Laboratory data

## UPt3 (hexagonal, upper of two transitions, zero field)
Lab-measured results
superconducting temperature: 0.49 K

## NbC0.83 (Fm-3m, B1, disordered carbon vacancies, approximate)
Lab-measured results
superconducting temperature: 1.7 K

## YBa2Cu3O6.9 (orthorhombic, zero resistance)
Lab-measured results
superconducting temperature: 90 K

## LaMo6S8 (hR15 (Mo6PbS8))
Lab-measured results
superconducting temperature: 7.1 K

## YBa2Cu3O7 (film, orthorhombic (123), onset, plasma-sprayed coating, oxygen annealed at 970 C)
Lab-measured results
superconducting temperature: 90.9 K

## PbMo6S8 (PbMo6S8 type, early 1972 sample)
Lab-measured results
superconducting temperature: 13.7 K

## U (α)
Lab-measured results
superconducting temperature: 0.17 K

## HgBa2CaCu2O6 (film, Hg-1212, epitaxial)
Lab-measured results
superconducting temperature: 128 K

## Yb0.6Ca0.4Ba1.6Sr0.4Cu3O6.01 (polycrystal, tetragonal RE-123 structure, onset of diamagnetic shielding)
Lab-measured results
superconducting temperature: 49 K

## SmFe0.9Co0.1AsO (P4/nmm, ZrCuSiAs type)
Lab-measured results
superconducting temperature: 17 K

## Bi2Sr2Ca2Cu3O10 (approximate, in multiphase sample)
Lab-measured results
superconducting temperature: 108 K

## YBa2Cu3O7 (oxygen content up to 7.0)
Lab-measured results
superconducting temperature: 93 K